[experimental] Si3N4 (1s, for N): core-level binding energy = 397.7 eV